{"formula": "DyMn2O5 (polycrystal, optical conductivity from reflectivity, 298 K)", "source": "experimental", "optical gap [eV]": 1.78}